Experimental results

compound & method & formation enthalpy [kJ/mol] \\
\hline
ThSiO4 (P21/c, huttonite, 298.15 K) & experiment & -2110.8 \\
Cu3Au (disordered solid solution) & experiment & -18.4 \\